Laboratory data

## B (crystalline, 298 K)
Experimental results
heat capacity: 2.65 cal/(mol K)

## CdCl2 (298 K)
Experimental results
heat capacity: 17.85 cal/(mol K)

## Na2SO4(H2O)10 (298 K)
Experimental results
heat capacity: 144.5 cal/(mol K)

## KBr (300 K)
Experimental results
heat capacity: 12.488 cal/(mol K)

## Be3N2
Experimental results
heat capacity: 15.38 cal/(mol K)

## Th (298 K)
Experimental results
heat capacity: 6.29 cal/(mol K)

## As2O3 (monoclinic, stable, 298 K)
Experimental results
heat capacity: 22.86 cal/(mol K)

## Al (293 K)
Experimental results
heat capacity: 5.77 cal/(mol K)

## Fe (mean over the temperature range, 291 to 373 K)
Experimental results
heat capacity: 6.31 cal/(mol K)

## K2SnCl6 (mean over range, 292 to 323 K)
Experimental results
heat capacity: 54.5 cal/(mol K)

## MoBr2 (298 K)
Experimental results
heat capacity: 18.3 cal/(mol K)

## Mo2N (298 K)
Experimental results
heat capacity: 15.3 cal/(mol K)